Reported measurements

Measurements on BaF2 (Hill average of single-crystal elastic constants, 195 K) yield a shear modulus of 26 GPa. By experiment, one obtains for SrF2 (Fm-3m, fluorite, Hill average of single-crystal constants, 300 K) a shear modulus of 35 GPa. Measurements on Ag (fcc, maximum over crystal directions) yield a shear modulus of 44 GPa. By experiment, one obtains for Zn (hexagonal, torsion modulus about this axis, computed from single-crystal elastic constants, along c) a shear modulus of 38 GPa. Measurements on RbF (Fm-3m, rock salt, Hill average of single-crystal constants, 295 K) yield a shear modulus of 13 GPa. Measurements on Cu (polycrystal) yield a shear modulus of 43 GPa. By experiment, one obtains for ThO2 (ceramic, porosity 1.7%, density 9530 kg/m3, 303 K) a shear modulus of 98 GPa. By experiment, one obtains for Al a shear modulus of 24 GPa. By experiment, one obtains for Au (624 K) a shear modulus of 21 GPa. By experiment, one obtains for Pd80Si20 (amorphous, 298 K) a shear modulus of 28 GPa. Measurements on Sc (P63/mmc, polycrystal, hcp) yield a shear modulus of 29 GPa. By experiment, one obtains for Fe (along [111]) a shear modulus of 60 GPa. Measurements on Ca3TaGa3Si2O14 (langasite type, along c, 290 K) yield a shear modulus of 42 GPa. Measurements on Ti3SiC2 yield a shear modulus of 139 GPa. Measurements on W yield a shear modulus of 152 GPa. Measurements on Ag (approximate) yield a shear modulus of 27 GPa.